composition	density (measured) [g/cm³]
CaO (Fm-3m, lime)	3.37
ZrO2 (cubic)	5.89